Experiments find that FeO has a heat of fusion of 32.2 kJ/mol.
Experiments find that H2O (ice, 273 K) has a heat of fusion of 6.024 kJ/mol.